LaMnO3 (nonstoichiometric, 18% Mn4+) | experimental | Curie temperature 170 K
MnFeAs0.55P0.45 (first-order transition) | experimental | Curie temperature 302 K
HoAl2 (polycrystal, Laves phase, zero field) | experimental | Curie temperature 28 K
FePd3 (Pm-3m, Cu3Au type) | experimental | Curie temperature 540 K
Gd3Fe5O12 | experimental | Curie temperature 556 K
Pt0.524Ni0.476 | experimental | Curie temperature 75 K
Ni0.78Zn0.22Fe2O4 | experimental | Curie temperature 750 K
NdIr2 (Fd-3m, cubic, MgCu2 type) | experimental | Curie temperature 11.8 K
Pr0.5Sr0.5MnO3 (made by ball milling, 12 h milled) | experimental | Curie temperature 240 K
Pr0.5Sr0.5MnO3 (tetragonal perovskite, ball milled 4 h, annealed at 1400 C) | experimental | Curie temperature 250 K
Gd23Fe68Co9 (film, approximate, 20 nm film between SiN layers) | experimental | Curie temperature 500 K
Gd2Fe14C | experimental | Curie temperature 613 K